Laboratory data

Measurements on ZrSiO4 (at 589 nm, zircon, high-type zircon, greatest principal value) yield a refractive index of 2.

Measurements on GaAs (at 4000 nm) yield a refractive index of 3.3.

Measurements on PbO (red tetragonal, in the basal plane) yield a refractive index of 2.6.

Measurements on Ca5(AsO4)3(OH) (at 589 nm, apatite, along c) yield a refractive index of 1.7.

By experiment, one obtains for Al0.5Ga0.5As (at 676.6 nm) a refractive index of 3.5.

By experiment, one obtains for CaBePO4(OH) (at 589 nm, hydroxyl-herderite, colourless to yellow natural crystal, least principal value) a refractive index of 1.6.

Measurements on Se (at 3390 nm, trigonal, along c, 296 K) yield a refractive index of 3.5.

By experiment, one obtains for Pt(NH3)2ClNO2 (at 589 nm, greatest principal value) a refractive index of 1.8.

By experiment, one obtains for Zn(OH)2 (at 589 nm, ashoverite, in the basal plane) a refractive index of 1.6.

Measurements on MgF2 (film, approximate value, antireflection coating) yield a refractive index of 1.4.

By experiment, one obtains for LiIO3 (at 5000 nm, in the basal plane) a refractive index of 1.8.

Measurements on Cu (at 1550 nm, 298 K) yield a refractive index of 0.28.

Measurements on Si (at 785 nm) yield a refractive index of 3.7.

Measurements on CaWO4 (at 589 nm, scheelite, in the basal plane) yield a refractive index of 1.9.

Measurements on Sc2Si2O7 (C2/m, at 589 nm, thortveitite, middle principal value) yield a refractive index of 1.8.

Measurements on Na5P3O10 (at 589 nm, α, greatest principal value) yield a refractive index of 1.5.

By experiment, one obtains for KNbO3 (at 514 nm, in the basal plane, 298 K) a refractive index of 2.3.

Measurements on InAs (zincblende, 298 K) yield a refractive index of 3.5.

Measurements on CaBe2(PO4)2 (at 589 nm, hurlbutite, least principal value) yield a refractive index of 1.6.

By experiment, one obtains for Mg(UO2)2(PO4)2(H2O)10 (at 589 nm, saléeite, in the basal plane) a refractive index of 1.6.

By experiment, one obtains for (Al2O3)4(H2O) (at 589 nm, akdalaite) a refractive index of 1.7.

Measurements on (NH4)4P2O7 (C2/c, at 589 nm, least principal value) yield a refractive index of 1.5.

By experiment, one obtains for Ba0.7Sr0.3TiO3 (film, at 600 nm, 298 K) a refractive index of 2.3.

By experiment, one obtains for K2UO2(SO4)2(H2O)2 (at 589 nm, least principal value) a refractive index of 1.5.

Measurements on LiNbO3 (at 1060 nm, along c) yield a refractive index of 2.1.

By experiment, one obtains for NaCl (wavelength not stated; infrared window material) a refractive index of 1.5.

Measurements on ZnO (average, white pigment) yield a refractive index of 2.

Measurements on NH4H2PO4 (at 577 nm, tetragonal, in the basal plane, 223 K) yield a refractive index of 1.5.

Measurements on K2ZrSi6O15 (at 589 nm, dalyite, greatest principal value) yield a refractive index of 1.6.

Measurements on K2Mn2(SO4)3 (at 589 nm, manganolangbeinite) yield a refractive index of 1.6.

By experiment, one obtains for NiSO4(H2O)6 (at 656 nm, retgersite (tetragonal, α), in the basal plane) a refractive index of 1.5.

By experiment, one obtains for CuSeO3(H2O)2 (P21/c, at 589 nm, clinochalcomenite, least principal value) a refractive index of 1.7.